{"formula": "Cr2O3 (ceramic, hexagonal)", "source": "experimental", "Knoop or Vickers hardness [GPa]": 29}